Measurements on BaPt(CN)4(H2O)2 (Pt-Pt spacing along chain, for Pt-Pt) yield a bond length of 3.2 Å. By experiment, one obtains for Pd80Ge20 (amorphous, for Ge-Pd) a bond length of 2.5 Å. Measurements on H2O (ice I, for O-H) yield a bond length of 1 Å. By experiment, one obtains for BN (tetrahedral, for B-N) a bond length of 1.6 Å. Measurements on Na2CrO4(H2O)4 (mean Cr-O distance, for Cr-O) yield a bond length of 1.6 Å. By experiment, one obtains for La1.2Sr1.8Mn2O7 (apical Mn-O(2), for Mn-O, 298 K) a bond length of 2 Å. Measurements on InBi (P4/nmm, anti-PbO type, for In-Bi) yield a bond length of 3.1 Å. By experiment, one obtains for Ni(BrO4)2(H2O)6 (P-3, libration corrected, for Ni-O) a bond length of 2.1 Å. By experiment, one obtains for CoCl2(H2O)6 (C2/m, for Co-O) a bond length of 2.1 Å. Measurements on Zr (cph, for Zr-Zr) yield a bond length of 3.2 Å. By experiment, one obtains for LiY(PO3)4 (C2/c, shortest P-O, non-bridging oxygen, for P-O, 298 K) a bond length of 1.5 Å. Measurements on NdBa2Cu3O6.85 (Pmmm, orthorhombic, Cu(1)-O(1), chain Cu to apical O, for Cu-O) yield a bond length of 1.8 Å.